Reported measurements

Pt0.909Rh0.091 (liquidus) by measurement -> melting point 1820 °C
ZnCl2 (hexagonal) by measurement -> melting point 318 °C
Be13Zr by measurement -> melting point 1800 °C
Ag (99.99% purity) by measurement -> melting point 960 °C
VC (face-centred cubic, approximate) by measurement -> melting point 2750 °C
CrB2 (P6/mmm, AlB2 type, congruent) by measurement -> melting point 2200 °C
Cs2Li8(SO4)5 by measurement -> melting point 637 °C
YbBr3 by measurement -> melting point 943 °C
CoAs3 (skutterudite) by measurement -> melting point 942 °C
P4O10 (R3c, trigonal, metastable molecular) by measurement -> melting point 422 °C
PCl3 by measurement -> melting point -94 °C
Ca(NO3)2(H2O)4 by measurement -> melting point 42 °C